Fe3O4 (Fd-3m, magnetite, 100 g load, polished with diamond on lead lap) | measured | Vickers hardness 554 kgf/mm²
WB (α, tetragonal) | measured | Vickers hardness 3700 kgf/mm²
AlN (ceramic, 298 K) | measured | Vickers hardness 1400 kgf/mm²
Nb5Si3 | measured | Vickers hardness 1460 kgf/mm²
Rh (film, fcc, electrodeposited) | measured | Vickers hardness 900 kgf/mm²
Si3N4 (P63, (100) face, β, HV 0.025) | measured | Vickers hardness 2100 kgf/mm²
TaC (Fm-3m, fcc B1, VHN50) | measured | Vickers hardness 2400 kgf/mm²
Ti (HV0.2, uncoated substrate) | measured | Vickers hardness 210 kgf/mm²